Experimental results

MgCr2O4 (magnesiochromite, specific gravity of mineral) was studied experimentally, and its density equals 4.2 g/cm³.